Values from experiment

- Am (sublimation enthalpy at 298.15 K, 298.15 K): cohesive energy (lab-measured) 284 kJ/mol
- C (diamond): cohesive energy (lab-measured) 713 kJ/mol
- AlCl3 (enthalpy of atomisation at 298.15 K, 298 K): cohesive energy (lab-measured) 1400 kJ/mol
- Eu (bcc, sublimation enthalpy, 298 K): cohesive energy (lab-measured) 176 kJ/mol
- Co (standard atomisation enthalpy): cohesive energy (lab-measured) 427 kJ/mol
- W (bcc, atomization enthalpy at 298.15 K, not 0 K, 298.15 K): cohesive energy (lab-measured) 860 kJ/mol
- Cu (bulk heat of sublimation): cohesive energy (lab-measured) 337 kJ/mol